Values from experiment

Task: give the experimental result for Sn (white, specific gravity relative to water, 293 K).
Answer: density 7.31 g/cm³